| compound | melting point [K], measured |
|---|---|
| FeSb2 (incongruent, peritectic) | 1021 |
| PbF2 (cubic) | 1094 |
| CsSb (P212121) | 856 |
| Ni (approximate) | 1726 |